Reported measurements

In the laboratory, HfO2 shows a refractive index of 2.24.
In the laboratory, Al2O3 (R-3c, ruby, lightly Cr-doped, in the basal plane) shows a refractive index of 1.763.
According to lab measurements, AgCl (at 589 nm) has a refractive index of 2.067.
According to lab measurements, KCl (at 193.7 nm) has a refractive index of 1.78.
In the laboratory, Ca(UO2)2(PO4)2(H2O)7 (at 589 nm, least principal value) shows a refractive index of 1.59.
In the laboratory, Cu (film, at 397 nm) shows a refractive index of 1.32.
In the laboratory, KH2PO4 (at 546.1 nm, along c) shows a refractive index of 1.472.
In the laboratory, BaTiO3 shows a refractive index of 2.49.